Experimental results

KAlSi3O8 (potassium feldspar) was studied experimentally, and its density equals 2.57 g/cm³.

CaAl2Si2O8 (svyatoslavite) was studied experimentally, and its density equals 2.695 g/cm³.

Na2TiGeO5 (P4/nmm, X-ray density) was studied experimentally, and its density equals 3.56 g/cm³.

As measured, FeO (Fm-3m, wustite, X-ray density from cell volume) is found to have a density of 5.956 g/cm³.